[lab-measured] Au (approximate specific gravity of mineral): density = 19.3 g/cm³
[lab-measured] P2O4 (molecular formula P4O8): density = 2.54 g/cm³
[lab-measured] Zn4Sb3 (β, 298 K): density = 6.36 g/cm³
[lab-measured] Ca5(PO4)3F (apatite, specific gravity, natural gem): density = 3.2 g/cm³
[lab-measured] BaFe0.5Mo0.5O2.75 (perovskite, X-ray density): density = 6.476 g/cm³
[lab-measured] Ca4(PO4)2O (P21, monoclinic): density = 3.06 g/cm³
[lab-measured] ThO2: density = 9.8 g/cm³
[lab-measured] ZnS (F-43m, sphalerite, 293 K): density = 4.102 g/cm³
[lab-measured] MoB (I41/amd, α): density = 8.65 g/cm³
[lab-measured] Mn3O4 (hausmannite): density = 4.83 g/cm³
[lab-measured] TlH2PO4: density = 4.73 g/cm³
[lab-measured] SrO (300 K): density = 4.99 g/cm³
[lab-measured] Ta (true density): density = 16.6 g/cm³
[lab-measured] MnO (Fm-3m, rock salt, 298 K): density = 5.365 g/cm³
[lab-measured] ZrN (fcc): density = 7.09 g/cm³
[lab-measured] SrI2 (approximate): density = 4.5 g/cm³